Experimental results

composition & method & monoclinic angle β [°] \\
\hline
Ni2P4O12 (Cu2P4O12 type cyclotetraphosphate) & experiment & 118 \\